compound	magnetic order (measured)
NaCrS2 (rhombohedral, probably spiral spin structure)	antiferromagnetic
CeRu2Al10 (YbFe2Al10 type)	antiferromagnetic
Fe79P13B8 (amorphous, splat-cooled foil, nominal composition)	ferromagnetic
YbMnO3 (perovskite)	antiferromagnetic
Fe2Zr (Laves phase)	ferromagnetic
VI2	antiferromagnetic
Ni2SiO4 (Pnma, olivine)	antiferromagnetic
Nd (P63/mmc, double hcp, sinusoidal, moments normal to c)	antiferromagnetic
Nd0.5Sr0.5MnO3 (perovskite, CE-type, charge and orbital ordered)	antiferromagnetic
PrO2	antiferromagnetic
NdRu2Al10 (Cmcm, YbFe2Al10 type)	antiferromagnetic
Fe9S10 (hexagonal pyrrhotite, below lambda transition near 200 C)	antiferromagnetic
YCu3Cr4O12 (quadruple perovskite)	antiferromagnetic
Nd2Ir2O7 (Fd-3m, pyrochlore, all-in-all-out order, zero field)	antiferromagnetic
Mn1.9Cr0.1Sb (ferrimagnetic at higher temperature)	antiferromagnetic
Ca3Ru2O7 (low-temperature insulating phase at low field)	antiferromagnetic
Ce3PdIn11 (P4/mmm)	antiferromagnetic
Pr3Co11B4 (P6/mmm)	ferromagnetic
Ca2FeMoO6 (ordered perovskite)	ferrimagnetic
Sm0.333Sr0.667FeO3 (perovskite)	antiferromagnetic
Fe7S8 (pyrrhotite, monoclinic)	ferrimagnetic
LaTiO3 (Pnma, distorted perovskite, GdFeO3-type, G-type)	antiferromagnetic
V3O7	antiferromagnetic
ErBa2Cu3O7 (rare-earth moment ordering, oxygen content near 7)	antiferromagnetic